## Bi2Sr2CaCu2O8 (optimally doped)
Lab-measured results
superconducting temperature: 91 K

## ZrN
Lab-measured results
superconducting temperature: 9.1 K

## YBa2Cu3O7 (ceramic, 78% dense)
Lab-measured results
superconducting temperature: 91 K

## Pb (EPT-76 assigned reference temperature)
Lab-measured results
superconducting temperature: 7.2 K

## YBa2Cu3O7 (undoped end member, oxygen content 7-delta)
Lab-measured results
superconducting temperature: 90 K

## Nb3Ge (Pm-3n, film, A15, sputtered, optimized)
Lab-measured results
superconducting temperature: 23 K

## Bi2Sr2CaCu2O8 (film, Bi-2212, ultrathin film, 4 half-unit-cells thick, on Bi-2201 buffer)
Lab-measured results
superconducting temperature: 60 K

## Tl2Ba2Ca2Cu3O10 (Tl-2223, optimum value)
Lab-measured results
superconducting temperature: 128 K

## Co4La3Sn13 (cP40 (Pr3Rh4Sn13 type))
Lab-measured results
superconducting temperature: 2.8 K

## Nb (amorphous, film, approximate value, cryoquenched film)
Lab-measured results
superconducting temperature: 6 K

## C1.35Ru0.1Y0.9 (I-43d, D5c)
Lab-measured results
superconducting temperature: 11 K

## Nb
Lab-measured results
superconducting temperature: 9.3 K

## Nd1.85Ce0.15CuO3.93 (tetragonal)
Lab-measured results
superconducting temperature: 24 K

## Ba0.67K0.33Fe2As2
Lab-measured results
superconducting temperature: 38 K

## Nb3Ge
Lab-measured results
superconducting temperature: 21 K

## NbC (Fm-3m, NaCl B1 type)
Lab-measured results
superconducting temperature: 12 K

## LaFe4P12 (Im-3, filled skutterudite)
Lab-measured results
superconducting temperature: 4.6 K

## HgBa2Ca2Cu3O8 (underdoped)
Lab-measured results
superconducting temperature: 120 K

## La0.75Al0.25 (amorphous, melt-spun glass)
Lab-measured results
superconducting temperature: 3.4 K

## Tl2Ba2Ca2Cu3O10 (2223, ideal formula)
Lab-measured results
superconducting temperature: 122 K

## Tl0.5Pb0.5Sr2Ca2Cu3O9 (Tl-1223)
Lab-measured results
superconducting temperature: 115 K

## Mo26Re25Ru33Pd8Pt9C27 (fcc)
Lab-measured results
superconducting temperature: 2.3 K

## Nb3Au0.7Pt0.3
Lab-measured results
superconducting temperature: 12 K

## Th (fcc (α))
Lab-measured results
superconducting temperature: 1.4 K

## Cu1.8Mo6S8
Lab-measured results
superconducting temperature: 11 K

## TaS2 (2H, undoped)
Lab-measured results
superconducting temperature: 0.5 K

## V3(Ga0.937In0.063) (Pm-3n, Cr3Si type)
Lab-measured results
superconducting temperature: 12 K

## Ti60Nb25Si15 (amorphous)
Lab-measured results
superconducting temperature: 4.8 K

## Sc5Ir4Si10 (P4/mbm, Sc5Co4Si10 type, approximate)
Lab-measured results
superconducting temperature: 8.5 K

## LaY
Lab-measured results
superconducting temperature: 1.7 K

## Mo3P (Ni3P type)
Lab-measured results
superconducting temperature: 5.3 K

## Bi2Sr2Ca2Cu3O10 (Bi2223, approximate)
Lab-measured results
superconducting temperature: 110 K